formula, source, Poisson's ratio
"SrF2 (polycrystal, cubic, isotropic average from single-crystal data, 293 K)", experimental, 0.29
"CaF2 (polycrystal, Hill average computed from single-crystal elastic constants, 195 K)", experimental, 0.28
Tm, experimental, 0.22
TiZrHfBeCu0.5Ni0.5 (amorphous), experimental, 0.35